Laboratory data

composition, source, bulk modulus [GPa]
LiF (adiabatic), experimental, 72.3
"RbCl (polycrystal, 298 K)", experimental, 16
Al, experimental, 76.9
"Ti (β, adiabatic, just above the α-β transformation temperature)", experimental, 89.6
RbCl (adiabatic), experimental, 16.3
"Fe (from single-crystal elastic constants, 77 K)", experimental, 168
"KF (from single-crystal elastic constants, 220 K)", experimental, 33.2
"MnO (Fm-3m, B1, isotherm reduced from Hugoniot, Birch-Murnaghan fit with K0' fixed at 4)", experimental, 142
Cr2GeC, experimental, 182
Pu (alpha), experimental, 47
"LiF (Fm-3m, rocksalt, isothermal, from compiled compressibilities, 298 K)", experimental, 67.1
Pd (polycrystal), experimental, 176